When Cu (polycrystal, rolled) is measured, the Young's modulus is 124.5 GPa.
Researchers measured Fe (polycrystal, α) and found that its Young's modulus is 206 GPa.
Researchers measured Ce and found that its Young's modulus is 33.6 GPa.
When SiO2 (298 K) is measured, the Young's modulus is 74 GPa.
When Mg is measured, the Young's modulus is 44.33 GPa.
Researchers measured SiO2 (amorphous, fused silica, 1173 K) and found that its Young's modulus is 82 GPa.
When Al2O3 (ceramic, 99.7% alumina, bulk density 3900 kg/m3) is measured, the Young's modulus is 370 GPa.
Researchers measured MoSi2 (ceramic, typical value) and found that its Young's modulus is 407 GPa.
When Al (Fm-3m, fcc) is measured, the Young's modulus is 68.3 GPa.
When Ni76P24 (amorphous) is measured, the Young's modulus is 93.2 GPa.
When Al (polycrystal, annealed, commercial purity) is measured, the Young's modulus is 70 GPa.
Researchers measured C (graphite, whisker, along its axis) and found that its Young's modulus is 703 GPa.
When Au (along [110]) is measured, the Young's modulus is 82 GPa.
Researchers measured Al2O3 (density 3800 kg/m3, not fully dense) and found that its Young's modulus is 380 GPa.
When Fe60Ni20B20 (amorphous, 298 K) is measured, the Young's modulus is 166 GPa.
When Zr (P63/mmc, hcp, average modulus) is measured, the Young's modulus is 94.5 GPa.
When Si (Fd-3m, diamond) is measured, the Young's modulus is 150 GPa.
Researchers measured MgAl2O4 (ceramic, dense, grain size 10 um, 298 K) and found that its Young's modulus is 295 GPa.
Researchers measured Cu0.581Ni0.419 (polycrystal, constantan, drawn, 291 K) and found that its Young's modulus is 162.7 GPa.
When Ni (polycrystal, wrought, commercial purity 99% Ni) is measured, the Young's modulus is 207 GPa.
Researchers measured InP (F-43m, zincblende, derived from measured elastic constants, along [011], 300 K) and found that its Young's modulus is 92 GPa.
Researchers measured Ca55Mg25Cu20 (amorphous) and found that its Young's modulus is 27.98 GPa.
Researchers measured Al2O3 (ceramic, 99+% pure) and found that its Young's modulus is 358.53 GPa.
When Ge (polycrystal, 298 K) is measured, the Young's modulus is 133 GPa.